Measured properties

Se (2p3/2, from valence band top, for Se) by measurement -> core-level binding energy 1433.9 eV
MgFe2O4 (spinel, 2p3/2, sample contains hematite impurity, for Fe) by measurement -> core-level binding energy 712.5 eV